composition, source, zone-centre TO phonon [cm⁻¹]
TlBr, measured, 48
"Si (film, MBE amorphous film after pulsed-laser annealing at 0.5 J/cm2)", measured, 522